Experimental results

According to lab measurements, CuO (powder, monoclinic, crystallite size 27.7 nm, 298 K) has a monoclinic angle β of 99.41 °.
According to lab measurements, KPO3 (monoclinic) has a monoclinic angle β of 101.09 °.
According to lab measurements, CaK2H4(P2O7)2 has a monoclinic angle β of 102.87 °.
According to lab measurements, Na3NiF6 (cryolite type) has a monoclinic angle β of 90.12 °.
In the laboratory, Ti3O5 (gamma, V3O5 type) shows a monoclinic angle β of 112 °.
According to lab measurements, Ag5Pb14Sb21S48 (fizélyite, monoclinic) has a monoclinic angle β of 90.401 °.
In the laboratory, WO3 (monoclinic, 298 K) shows a monoclinic angle β of 90.9 °.
In the laboratory, MnCr2S4 (monoclinic high-pressure, cation-deficient NiAs type, quenched from high pressure, ordered) shows a monoclinic angle β of 91.2 °.
According to lab measurements, Pb5Bi18Se32 (monoclinic) has a monoclinic angle β of 102.28 °.
In the laboratory, CaAl2Si3O10(H2O)3 (scolecite, Fd setting) shows a monoclinic angle β of 90.64 °.
In the laboratory, Pb2O3 (monoclinic) shows a monoclinic angle β of 124.48 °.
In the laboratory, CaMg3Y8O16 shows a monoclinic angle β of 92.4 °.
In the laboratory, ErIr3B2 shows a monoclinic angle β of 91.2 °.
In the laboratory, AlCo(NH4)(PO4)2 (monoclinic, second of two monoclinic forms) shows a monoclinic angle β of 115.96 °.
In the laboratory, La0.9Sr0.1Ga0.8Mg0.2O2.85 (monoclinic perovskite, 298 K) shows a monoclinic angle β of 90.06 °.
In the laboratory, BaAl2Si2O8 (paracelsian, 298 K) shows a monoclinic angle β of 90 °.